Reported measurements

TaTe2 (β, monoclinic) by measurement -> monoclinic angle β 134.22 °
Ca2MgAl2(SiO4)(Si2O7)(OH)2(H2O) (pumpellyite) by measurement -> monoclinic angle β 97.6 °
Na2B4O5(OH)4(H2O)8 (borax, 297 K) by measurement -> monoclinic angle β 106.62 °
Ir4PbSe8 (monoclinic) by measurement -> monoclinic angle β 125.19 °
Na4MgGe2Se6 by measurement -> monoclinic angle β 106.66 °
Pb10Bi3As3S19 (kirkiite) by measurement -> monoclinic angle β 119.7 °
SrBe2(PO4)2 (strontiohurlbutite) by measurement -> monoclinic angle β 90.22 °
TiO2 (powder, TiO2(B)) by measurement -> monoclinic angle β 106.9 °
Li4MnSn2Se7 (monoclinic) by measurement -> monoclinic angle β 93.43 °
N2O4 (monoclinic) by measurement -> monoclinic angle β 117.2 °
CaC2O4(H2O) (whewellite, low-temperature derivative structure, 293 K) by measurement -> monoclinic angle β 107.03 °
KPrGeSe4 (monoclinic) by measurement -> monoclinic angle β 108.16 °
Ca2FeAl2O(SiO4)(Si2O7)(OH) (epidote) by measurement -> monoclinic angle β 115 °
Na4SnBe2Si6O16(OH)4 (sorensenite) by measurement -> monoclinic angle β 98.2 °
RbYP2O7 (NaFeP2O7 (I) type) by measurement -> monoclinic angle β 105.36 °
Na2Zr(PO4)(CO3)(OH)(H2O)2 (voggite) by measurement -> monoclinic angle β 116.2 °